Laboratory data

InGaZnO4 (film, nominal composition) | measured | band gap 3.2 eV